Values from experiment

compound, source, bond length [Å]
"CaS (Fm-3m, rock-salt, for Ca-S)", experimental, 2.8
"Lu3Pd4Ge4 (Immm, Gd3Cu4Ge4 type, Ge-Ge dumbbell, for Ge-Ge)", experimental, 2.6
"CaS (six-coordinate structure, for Ca-S)", experimental, 2.9
"Zr0.74Y0.26O1.87 (cubic, for Zr-O)", experimental, 2.1
"Ba8Pt4Yb3O17.5 (Pm-3m, octahedral Pt(IV), for Pt-O)", experimental, 2
"Bi4Ge3O12 (I-43d, eulytite, shorter of two distances, for Bi-O)", experimental, 2.2
"(NH4)2MoOBr5 (bond trans to another halogen, for Mo-Br)", experimental, 2.5
"SrF2 (Fm-3m, fluorite, for Sr-F)", experimental, 2.5
"NaAlSi2O6 (jadeite, mean over AlO6 octahedron, for Al-O)", experimental, 1.9
"CuCl2(H2O)2 (short in-plane bonds, for Cu-Cl)", experimental, 2.3
"YTc2Cl8(H2O)9 (P4212, for Tc-Tc)", experimental, 2.1
"Fe2Si2O6 (Pbca, orthopyroxene, mean of six M2-O bonds, for Fe-O)", experimental, 2.2
"Na3(CrMo6O24H6)(H2O)8 (P-1, shortest bond at Na(1) site, for Na-O)", experimental, 2.3
"CuN3 (I41/a, for N-N)", experimental, 1.2
"Al2SiO5 (kyanite, mean over other of two SiO4 tetrahedra, for Si-O)", experimental, 1.6
"P5N5Cl10 (P212121, cyclic pentamer, orthorhombic, molecular crystal, for P-Cl)", experimental, 2
"TiO2 (P42/mnm, rutile, four shorter bonds of octahedron, for Ti-O)", experimental, 1.9
"VO2 (P42/mnm, rutile, V-V distance along straight chain, for V-V)", experimental, 2.9
"LaC2 (I4/mmm, tetragonal, for C-C)", experimental, 1.3
"Ir(NH3)5(SCN)(ClO4)2 (mean metal-ammonia distance, for Ir-N)", experimental, 2.1
SnBr2 (for Sn-Br), experimental, 2.8
"BaSnO3 (Pm-3m, perovskite, for Ba-O)", experimental, 2.9
"CaMgSiO4 (mean over SiO4 tetrahedra, for Si-O)", experimental, 1.6
"ReO2 (monoclinic, shorter of two alternating metal-metal distances along chain, for Re-Re)", experimental, 2.5